compound, source, superconducting temperature [K]
"Ti70Nb15Ta15 (polycrystal, cold drawn 99.93%, aged 1 h at 400 C)", measured, 7.82
Yb2.75C60 (orthorhombic), measured, 6
"YBa1.8La0.2Cu3O7.10 (orthorhombic 1-2-3, onset)", measured, 90
"Al5Nb24V5Zr31Ti35 (Im-3m, polycrystal, bcc, arc-melted, nominal composition)", measured, 5.45
CuS (zero field), measured, 1.6
"PbSr2Ca2Cu3O9 (Pb-1223, highest reported, ideal formula)", measured, 122
MgB2, measured, 40
Al, measured, 1.15
"La1.85Sr0.15CuO4 (approximate, maximum over Sr content)", measured, 35
ZrB, measured, 3.4
NbO (NaCl type with ordered vacancies), measured, 1.2
"YBa2Cu3O7 (slightly oxygen-deficient, O7-delta)", measured, 92
"SrPdGe3 (I4mm, BaNiSn3 type)", measured, 1.49
"In (film, highest value, enhanced by optimised thin-film deposition)", measured, 4.5
ZrB (fcc), measured, 3.3
EuIr2, measured, 2.6
Re2Bi, measured, 2.2
"Lu2Fe3Si5 (P4/mnc, Sc2Fe3Si5 type)", measured, 6.1
Hg (solid), measured, 4.18
Sn (white), measured, 3.72
Nb60Ni40 (amorphous), measured, 1.5
"Tl (film, thin film)", measured, 2.64
LaPt2Ge2 (P21/c), measured, 0.41
"ZrN0.85 (Fm-3m, B1 (NaCl))", measured, 8.7
ErNi2B2C, measured, 10.1
HoMo6S8 (zero resistance; reentrant to normal state at lower temperature), measured, 1.57
"HgBa2Ca2Cu3O8 (powder, Hg1223, underdoped, as-synthesized, onset)", measured, 124
TlBa2Ca2Cu3O9, measured, 125
Pr0.5Ca0.5Ba2Cu3O7 (123), measured, 115
TlBa2CaCu2O7 (tetragonal Tl-1212), measured, 90
"Nb3Ge (Pm-3n, A15, neutron scattering sample)", measured, 20
"Bi2Sr2CaCu2O8 (I4/mmm, nominal oxygen content)", measured, 92